Experimental results

Ne (solid) by measurement -> melting point 24.43 K
HfC by measurement -> melting point 4162 K
Ce (cI) by measurement -> melting point 1071 K
SrF2 by measurement -> melting point 1736 K
NH3 (solid, at 1 atm) by measurement -> melting point 195.39 K
UAl4 by measurement -> melting point 1003 K
Zn (triple point) by measurement -> melting point 692.65 K
KMg3AlSi3O10F2 (fluorophlogopite) by measurement -> melting point 1670 K
Na3AlF6 (β) by measurement -> melting point 1300 K
HBr (cubic) by measurement -> melting point 186.24 K
GdAlO3 (cubic, approximate) by measurement -> melting point 2255 K
FeS (P63/mmc, NiAs type) by measurement -> melting point 1461 K
Mg by measurement -> melting point 923.2 K
ZnS by measurement -> melting point 1991 K
CdSe by measurement -> melting point 1514 K
CdTe by measurement -> melting point 1364 K
Bi by measurement -> melting point 544.7 K
Zn (ITS-90 freezing point at 1 atm) by measurement -> melting point 692.68 K
Mg2Sn (fcc) by measurement -> melting point 1045 K
Ag (freezing point, IPTS-68 assigned value) by measurement -> melting point 1235.1 K
AlAs (F-43m, zincblende) by measurement -> melting point 2010 K
Ag2Te (Fm-3m, β) by measurement -> melting point 1228 K
O2 (cubic) by measurement -> melting point 54.45 K
HF (solid) by measurement -> melting point 189.79 K